Values from experiment

Researchers measured Li2SO4(H2O) (monoclinic, class 2, 298 K) and found that its piezoelectric coefficient d34 is -2.1 pC/N.